Reported measurements

Cr (Im-3m, bcc, adiabatic, 300 K) was studied experimentally, and its elastic constant C12 equals 68 GPa. As measured, Mg (P63/mmc, hcp) is found to have an elastic constant C12 of 26 GPa. Si (293 K) was studied experimentally, and its elastic constant C12 equals 64 GPa. GaPO4 (alpha-quartz type, 298 K) was studied experimentally, and its elastic constant C12 equals 22 GPa. As measured, H2O (hexagonal ice) is found to have an elastic constant C12 of 7 GPa. GaAs (F-43m, β-ZnS type, 298 K) was studied experimentally, and its elastic constant C12 equals 54 GPa. As measured, Ge (298 K) is found to have an elastic constant C12 of 48 GPa. As measured, NaCl (rocksalt, adiabatic) is found to have an elastic constant C12 of 13 GPa. Sb (trigonal, 295 K) was studied experimentally, and its elastic constant C12 equals 34 GPa. As measured, Fe2SiO4 (550 K) is found to have an elastic constant C12 of 91 GPa. As measured, GaAs (F-43m, zincblende) is found to have an elastic constant C12 of 57 GPa. Fe (cubic, 298 K) was studied experimentally, and its elastic constant C12 equals 140 GPa. As measured, Fe (Im-3m, α (bcc)) is found to have an elastic constant C12 of 136 GPa. As measured, LiCl (295 K) is found to have an elastic constant C12 of 23 GPa. Mg0.85Fe0.15SiO3 (orthopyroxene, orthopyroxene, 85% enstatite) was studied experimentally, and its elastic constant C12 equals 70 GPa. SiO2 (α-quartz) was studied experimentally, and its elastic constant C12 equals 7.6 GPa. Zr (P63/mmc, α (hcp), adiabatic, 298 K) was studied experimentally, and its elastic constant C12 equals 73 GPa. CsBr (Pm-3m, CsCl type) was studied experimentally, and its elastic constant C12 equals 8 GPa. As measured, RbI (cubic, 300 K) is found to have an elastic constant C12 of 3.8 GPa. Pd (Fm-3m, fcc, 298 K) was studied experimentally, and its elastic constant C12 equals 176 GPa. Al68.7Pd21.7Mn9.6 (icosahedral quasicrystal) was studied experimentally, and its elastic constant C12 equals 86 GPa. As measured, PbMg0.2367Nb0.4733Ti0.29O3 (constant field, poled crystal) is found to have an elastic constant C12 of 111 GPa. As measured, V (293 K) is found to have an elastic constant C12 of 119 GPa. As measured, Si (Fd-3m, diamond cubic) is found to have an elastic constant C12 of 65 GPa.